Measured properties

As measured, Ni (298 K) is found to have a thermal conductivity of 82 W/(m K). As measured, Cu (natural crystal, 20.8 K) is found to have a thermal conductivity of 12200 W/(m K). As measured, Ni (99% purity, 773 K) is found to have a thermal conductivity of 54 W/(m K). TiC (fcc) was studied experimentally, and its thermal conductivity equals 34 W/(m K). As measured, Mo (573 K) is found to have a thermal conductivity of 130 W/(m K). Mg5Al2Si3O10(OH)8 (clinochlore, parallel to cleavage plane, average, in the basal plane) was studied experimentally, and its thermal conductivity equals 10 W/(m K). As measured, MgSiO3 (orthorhombic enstatite, along b, 300 K) is found to have a thermal conductivity of 2.7 W/(m K). AlN (substrate material, 298 K) was studied experimentally, and its thermal conductivity equals 230 W/(m K). As measured, SiC (ceramic, sintered, then hot isostatically pressed, 1273 K) is found to have a thermal conductivity of 45 W/(m K). As measured, Cr0.639Ti0.361 (Fd-3m, C15 Laves, Ti-rich edge of Laves phase in diffusion couple, heat capacity estimated) is found to have a thermal conductivity of 20 W/(m K). As measured, Cu0.53Ni0.47 (373 K) is found to have a thermal conductivity of 25 W/(m K). B (rhombohedral) was studied experimentally, and its thermal conductivity equals 25 W/(m K).